Measured properties

[experimental] Na2Al2Si3O10(H2O)2 (natrolite): unit cell = a = 18.3 Å, b = 18.6 Å